Experimental results

[experimental] CdTe (coherent LO phonon emission peak): zone-centre LO phonon = 5.1 THz
[experimental] GaAs (intrinsic, 298 K): zone-centre LO phonon = 8.8 THz
[experimental] ZnO: zone-centre LO phonon = 17.4 THz